CaSO4 (whisker) by measurement -> melting point 1450 °C
UO2 (Fm-3m, fluorite) by measurement -> melting point 2800 °C
In (sample with under 0.1% Cd) by measurement -> melting point 155 °C
Y2GeO5 by measurement -> melting point 1980 °C
Ag5Te3 (high stutzite, incongruent) by measurement -> melting point 420 °C
P (white (yellow) phosphorus) by measurement -> melting point 44 °C
SbI3 (hexagonal) by measurement -> melting point 170 °C
MgCl2 by measurement -> melting point 720 °C
GaBr3 by measurement -> melting point 122 °C
HNO3 (solid) by measurement -> melting point -41 °C
Zn (rounded to nearest 10 C) by measurement -> melting point 420 °C
Pd3P by measurement -> melting point 1050 °C
Al2Se3 (approximate) by measurement -> melting point 953 °C
Nb3Si (P42/n, Ti3P type, incongruent (peritectic)) by measurement -> melting point 1980 °C
Ca2B2O5 (congruent) by measurement -> melting point 1300 °C
ZrI4 by measurement -> melting point 500 °C
SrBAsO5 (incongruent) by measurement -> melting point 1100 °C
Na2TiF6 (hexagonal, decomposes and volatilises on melting) by measurement -> melting point 700 °C
BaBiB11O19 (congruent) by measurement -> melting point 830 °C
Cs4EuBr6 (R-3c) by measurement -> melting point 545 °C
Mn2SiO4 by measurement -> melting point 1330 °C
PrBr3 (hexagonal) by measurement -> melting point 691 °C
Li (sample with 0.17% Na) by measurement -> melting point 180 °C
Fe3VO7 by measurement -> melting point 840 °C
AgSbTe2 by measurement -> melting point 561 °C
TaN (P6/mmm, B35 type) by measurement -> melting point 3090 °C
DyB66 (cubic) by measurement -> melting point 2150 °C
CsF(HF) by measurement -> melting point 176 °C
RhF5 by measurement -> melting point 96 °C
H2O (ice, approximate) by measurement -> melting point 0 °C
SbH3 by measurement -> melting point -92 °C
NiO (bunsenite) by measurement -> melting point 1980 °C